Reported measurements

- InSb (F-43m, zincblende, 300 K): band gap (experimental) 0.16 eV
- BeSe (300 K): band gap (experimental) 4.3 eV